Laboratory data

[measured] Cu (film, hot electrons about 1 eV above Fermi level, attenuation length, 298 K): electron mean free path = 20 nm
[measured] Al (film, 273 K): electron mean free path = 16.9 nm
[measured] Ag (273 K): electron mean free path = 57.5 nm
[measured] Cu (film, bulk value from Fuchs theory fit to thickness dependence, 298 K): electron mean free path = 45 nm
[measured] Ag (film, 298 K): electron mean free path = 52 nm
[measured] Au (film, ballistic, hot electrons about 0.85 eV above Fermi level, not Fermi-level electrons, 298 K): electron mean free path = 22.8 nm
[measured] Ag (film, hot electrons about 1 eV above Fermi level, attenuation length, 298 K): electron mean free path = 44 nm
[measured] Pd (film, hot electrons about 1 eV above Fermi level, attenuation length, 298 K): electron mean free path = 17 nm